Experimental results

[lab-measured] AlN (P63mc, wurtzite): unit cell = a = 3.11 Å, c = 4.975 Å
[lab-measured] Tl2Ba2CaCu2O8: unit cell = a = 3.86 Å, c = 29.39 Å
[lab-measured] NbCl4 (I2/m setting): unit cell = a = 8.14 Å, b = 6.823 Å, c = 8.852 Å
[lab-measured] Fe3N (ϵ): unit cell = a = 2.7 Å, c = 4.36 Å